Reported measurements

formula & method & refractive index \\
\hline
Ca3Al2(SiO4)3 (Ia-3d, at 589 nm, grossular, approximate, near-pure mineral) & experiment & 1.74 \\
KAlSi3O8 (at 589 nm, orthoclase, monoclinic, least principal value) & experiment & 1.519 \\
Ge (at 2100 nm, wavelength given as 2.0-2.2 um) & experiment & 4.1 \\
Ca2Al2FeOH(SiO4)3 (at 589 nm, epidote, middle principal value) & experiment & 1.755 \\
LiF (Fm-3m, n infinity, electronic long-wavelength limit) & experiment & 1.388 \\
Au (at 130 nm) & experiment & 1.5 \\
ZnS (at 4300 nm, Irtran-2) & experiment & 2.25 \\
SiO2 (amorphous, film, ion-beam sputtered) & experiment & 1.5 \\
Pb2CO3Cl2 (at 589 nm, in the basal plane) & experiment & 2.118 \\
CsBr & experiment & 1.6984 \\
CuO (at 589 nm, tenorite) & experiment & 2.84 \\
Fe(AlO2)2 (at 589 nm) & experiment & 1.83 \\